Values from experiment

composition & method & diffusion prefactor D0 [cm²/s] \\
\hline
NiO (volume diffusion, in air, self-diffusion coefficient without tracer correlation factor, for Ni, 1573 to 2023 K) & experiment & 0.35 \\